In the laboratory, P3N3Cl6 (cyclic trimer) shows a melting point of 114 °C. According to lab measurements, SbF5 has a melting point of 8 °C. In the laboratory, In2Te3 shows a melting point of 665 °C. According to lab measurements, Li4SiO4 (incongruent) has a melting point of 1250 °C. In the laboratory, ScBr3 (R-3, FeCl3 type) shows a melting point of 969 °C. According to lab measurements, FeO has a melting point of 1370 °C. In the laboratory, BaWO4 shows a melting point of 1490 °C. In the laboratory, BeF2 shows a melting point of 542 °C. In the laboratory, Mg2Al4Si5O18 (cordierite) shows a melting point of 1460 °C. According to lab measurements, ZrCr2 has a melting point of 1680 °C. In the laboratory, CsSnI3 (α) shows a melting point of 467 °C.